Values from experiment

Q: What band gap has been measured for MoSe2?
A: 1.2 eV.

Q: What band gap has been measured for Si (pure, rounded value)?
A: 1.1 eV.